Laboratory data

[measured] Mn(H2PO4)2(H2O)2: unit cell = a = 7.31 Å, b = 10.08 Å, c = 5.37 Å
[measured] NH4I (Pm-3m, CsCl type (B2), low-temperature phase, below -13 °C): unit cell = a = 4.38 Å
[measured] Na0.7K0.3Cl: unit cell = a = 5.857 Å
[measured] SiO2 (melanophlogite): unit cell = a = 13.4 Å
[measured] NaNiF3 (orthorhombic, 298 K): unit cell = a = 5.36 Å, b = 5.525 Å, c = 7.705 Å
[measured] CeCr4Al8 (I4/mmm, ThMn12 type): unit cell = a = 8.98 Å, c = 5.17 Å
[measured] Zn3P2 (P42/nmc, tetragonal): unit cell = a = 8.1 Å, c = 11.45 Å
[measured] SiO2 (high-tridymite, high-temperature form): unit cell = a = 5.04 Å, c = 8.24 Å
[measured] Na4SnSe4 (tetragonal): unit cell = c = 7.265 Å
[measured] LiGdS2 (Fm-3m, NaCl type, cations statistically distributed): unit cell = a = 5.53 Å
[measured] PbGeS3 (monoclinic): unit cell = c = 6.837 Å
[measured] LaNi5 (P6/mmm, D2d): unit cell = c = 4 Å
[measured] ThMn2Ge2 (I4/mmm, ThCr2Si2 type): unit cell = a = 4.084 Å, c = 10.93 Å
[measured] Dy7Cl15: unit cell = a = 7.097 Å, b = 48.18 Å, c = 6.674 Å
[measured] MoOF4 (monoclinic): unit cell = a = 7.84 Å, b = 16.98 Å, c = 5.49 Å
[measured] Ca2Al2O5(H2O)7.5 (monoclinic): unit cell = a = 9.93 Å, b = 5.74 Å, c = 42.2 Å
[measured] La2GeS5 (monoclinic, La2GeS5 type, monoclinic angle is gamma (unique axis c)): unit cell = c = 12.702 Å
[measured] TmFeO3 (powder, orthorhombic perovskite, Pbnm setting): unit cell = a = 5.247 Å, b = 5.567 Å, c = 7.595 Å
[measured] In (face-centered tetragonal): unit cell = a = 4.59 Å, c = 4.94 Å
[measured] Li0.6Zn0.5Mn0.7Cr1.2O4 (Fd-3m, cubic spinel): unit cell = a = 8.28 Å
[measured] Pb2Sr2AmCu3O8 (powder): unit cell = a = 5.411 Å, b = 5.459 Å, c = 15.822 Å
[measured] CoIn2 (CuMg2 type): unit cell = a = 9.402 Å, b = 17.846 Å, c = 5.282 Å
[measured] Mo6S3Br6 (297 K): unit cell = a = 17.267 Å, b = 6.582 Å, c = 11.899 Å
[measured] Zr2TlN (MAX phase): unit cell = a = 3.3 Å, c = 14.71 Å